Q: What formation enthalpy has been measured for Ca(OH)2 (298 K)?
A: -993.7 kJ/mol.